Experiments find that Tm (293 K) has a density of 9.325 g/cm³.

Experiments find that CeBr3 has a density of 5.18 g/cm³.

Experiment gives Mg3Ca(CO3)4 (R32, huntite, calculated from X-ray cell) a density of 2.87 g/cm³.

Experiment gives IrAsSe (pyrite type, 298 K) a density of 10.97 g/cm³.

Experiment gives S4N4H4 a density of 1.88 g/cm³.

Experiments find that Pb2U5O17(H2O)4 (curite) has a density of 7.26 g/cm³.

Experiment gives La2S3 (γ) a density of 4.98 g/cm³.

Experiment gives Ba3MgNb2O9 (ceramic, hexagonal perovskite) a density of 6.211 g/cm³.

Experiment gives MgSO4(H2O)6 (C2/c, hexahydrite) a density of 1.76 g/cm³.

Experiment gives KFe(SO4)2 (yavapaiite, calculated from unit cell) a density of 2.92 g/cm³.

Experiment gives Cr3C2 (theoretical (fully dense)) a density of 6.7 g/cm³.

Experiments find that Al6Si2O13 (mullite) has a density of 3.23 g/cm³.

Experiments find that KCl (650 K) has a density of 1.897 g/cm³.

Experiment gives Cu (commercial grade, 873 K) a density of 8.68 g/cm³.

Experiment gives V2O5 (Pmmn, orthorhombic, calculated from X-ray cell, 293 K) a density of 3.371 g/cm³.

Experiments find that Pt has a density of 21.34 g/cm³.

Experiment gives PbMoO4 (I41/a, scheelite, 298 K) a density of 6.816 g/cm³.

Experiments find that H2O (P63/mmc, ice Ih) has a density of 0.91 g/cm³.

Experiment gives Tl2SnSe3 (tetragonal, calculated from lattice parameters) a density of 7.23 g/cm³.

Experiment gives MnBi (low-temperature phase (LTP), calculated from unit cell) a density of 9.013 g/cm³.

Experiment gives CaMg(CO3)2 (R-3, dolomite, printed as specific gravity) a density of 2.85 g/cm³.

Experiment gives CaTm2S4 (Pnma, Yb3S4 type) a density of 5.25 g/cm³.

Experiments find that ErBr3 (rhombohedral) has a density of 4.93 g/cm³.

Experiments find that Ag0.93Cu1.07S (III, stromeyerite, orthorhombic, 298 K) has a density of 6.194 g/cm³.

Experiments find that C60 (powder, fullerene C60) has a density of 1.65 g/cm³.

Experiment gives Zn(ClO4)2(H2O)6 a density of 2.25 g/cm³.

Experiments find that Fe2B (tetragonal) has a density of 7.43 g/cm³.

Experiment gives LiMgN (antifluorite type) a density of 2.41 g/cm³.

Experiment gives H2O (ice Ih, 213.15 K) a density of 0.9247 g/cm³.

Experiment gives Cr (Im-3m, bcc) a density of 7.21 g/cm³.

Experiments find that Eu (bcc) has a density of 5.253 g/cm³.

Experiments find that Ag6.504Hg0.912GeSe6 (β-phase, cubic, calculated from X-ray data) has a density of 7.333 g/cm³.